formula & method & cohesive energy [kJ/mol] \\
\hline
Ag (atomisation enthalpy) & experiment & 285 \\
Tl (hcp, standard enthalpy of atomisation, 298 K) & experiment & 182 \\
Pd & experiment & 379.8 \\
Rh (atomization enthalpy at 0 K, 0 K) & experiment & 552 \\
Tm & experiment & 233 \\
Li (atomization enthalpy at 25 C, 298 K) & experiment & 159.3 \\
Al (enthalpy of atomisation at 298 K, 298 K) & experiment & 330 \\
Ni (enthalpy of atomization at 298 K, 298 K) & experiment & 426.8 \\